Measured properties

By experiment, one obtains for FePt (film, partially ordered, 20 nm epitaxial film on Cr90W10 underlayer, grown at 350 C) a unit cell of c = 3.78 Å.
By experiment, one obtains for NaSn13Pb5BiTe20 (polycrystal, cubic) a unit cell of a = 6.365 Å.
Measurements on (Fe0.58Ni0.42)3P0.7B0.3 (polycrystal, tetragonal, phase in crystallized Fe-Ni-P-B glass, composition inferred from lattice parameters) yield a unit cell of a = 8.914 Å, c = 4.381 Å.
Measurements on LiAlH4 (monoclinic) yield a unit cell of a = 4.845 Å, b = 7.826 Å.
By experiment, one obtains for HfSiO4 (I41/amd, hafnon, zircon type) a unit cell of a = 6.58 Å, c = 5.98 Å.
By experiment, one obtains for Cu0.5234Zn0.4766 (Pm-3m, β') a unit cell of a = 2.954 Å.
Measurements on Dy0.33TaO3 (monoclinic perovskite, unique angle gamma 90.8 deg) yield a unit cell of a = 3.83 Å, b = 3.83 Å, c = 7.75 Å.
By experiment, one obtains for Mn3Al10 (P63/mmc, Mn3Al10 type) a unit cell of a = 7.543 Å, c = 7.898 Å.
By experiment, one obtains for Li5GeP3 (Fm-3m, CaF2 type) a unit cell of a = 5.891 Å.
Measurements on CaB6 (cubic) yield a unit cell of a = 4.153 Å.
By experiment, one obtains for LuFe2O4 (R-3m, (1,1)-type) a unit cell of a = 3.433 Å.
Measurements on EuH2 (PbCl2 type) yield a unit cell of a = 6.245 Å, b = 3.79 Å, c = 7.207 Å.
Measurements on CuUO4(H2O)2 (vandenbrandeite) yield a unit cell of a = 7.86 Å, b = 5.44 Å, c = 6.1 Å.
Measurements on Rh20Si13 (hP33) yield a unit cell of a = 11.851 Å, c = 3.623 Å.
By experiment, one obtains for Ca3Co3.8Ru0.2O9 (ceramic, misfit-layered, nominal composition) a unit cell of a = 4.837 Å, c = 10.868 Å.
By experiment, one obtains for Hg2P2Se6 (monoclinic) a unit cell of a = 6.545 Å.